| compound | unit cell, experimental |
|---|---|
| Ta (Im-3m, bcc, 293 K) | a = 3.302 Å |
| AgFe3(SO4)2(OH)6 (R3m, argentojarosite, synthetic material) | c = 16.43 Å |
| Ca10(PO4)4.5(VO4)1.5(OH)2 (P63/m, apatite) | a = 9.49 Å, c = 6.917 Å |
| LiTi2(PO4)3 | a = 8.514 Å, c = 20.87 Å |
| MoBe2 (P63/mmc, C14) | a = 4.434 Å, c = 7.275 Å |
| Pb5(VO4)3Cl (apatite) | a = 10.33 Å, c = 7.34 Å |
| Ti (P63/mmc, hcp) | a = 2.954 Å, c = 4.683 Å |
| NaAlSi2O6(H2O)3 (P63/mmc, gmelinite) | a = 13.8 Å, c = 10 Å |
| Ca2Fe2Si5O14(OH) (babingtonite) | a = 12.18 Å, b = 6.68 Å, c = 7.5 Å |
| In2Te3 (polycrystal, zinc blende, superstructure lines from ordered vacancies) | a = 6.16 Å |
| Hg0.7Tl0.3Ba2Ca2Cu3O8 (ceramic, Hg-1223, tetragonal, nominal composition, excess oxygen, minor impurity phases) | a = 3.842 Å, c = 15.786 Å |
| Tl2S5 (red, synthetic) | a = 6.66 Å, b = 16.7 Å, c = 6.538 Å |
| Pb2Bi6S11 (orthorhombic) | a = 13.278 Å, b = 36.768 Å, c = 4.034 Å |
| Se (β, monoclinic (A23)) | a = 12.88 Å, b = 8.09 Å, c = 9.33 Å |
| Ti (P63/mmc, hcp) | a = 2.951 Å, c = 4.697 Å |
| ZrS3 (ZrSe3 type) | a = 5.124 Å, b = 3.624 Å, c = 8.98 Å |
| Pb3.45Sb2.55S6.55Cl1.45 (orthorhombic) | a = 15.194 Å, b = 23.035 Å, c = 4.059 Å |
| GeSe2 (orthorhombic) | c = 16.821 Å |
| Ba3BP3O12 (orthorhombic) | a = 7.066 Å |
| Sm2O2SO4 (powder, orthorhombic) | c = 13.15 Å |
| Mn3O4 (I41/amd, hausmannite, larger cell with Z = 8, 293 K) | a = 8.136 Å, c = 9.422 Å |
| (S3Se)2(Sb4F17)(SbF6)3 (unconventional B21/c cell) | a = 15.267 Å, b = 13.44 Å, c = 16.437 Å |
| RhBi (NiAs type) | a = 4.08 Å |
| Ca3Al2O6 (cubic, pure) | a = 15.291 Å |
| Cu2GeS3 (α, tetragonal) | c = 5.219 Å |
| FeO (cubic) | a = 4.29 Å |
| La0.7Ca0.15Sr0.15MnO3 (R-3c, polycrystal, rhombohedral perovskite, 298 K) | a = 5.487 Å |
| Al4NdNi (orthorhombic) | a = 4.11 Å, b = 15.48 Å, c = 6.669 Å |
| YBa2Cu3O7 (ceramic, orthorhombic, oxygen content 7-x) | c = 11.671 Å |
| BaSe (Fm-3m, rock salt) | a = 6.59 Å |
| KPb9P5CrO24F2 (P63/m, powder, apatite, nominal composition) | a = 10.05 Å, c = 7.38 Å |
| Sb2Te3 (R-3m, tetradymite type) | a = 4.264 Å, c = 30.453 Å |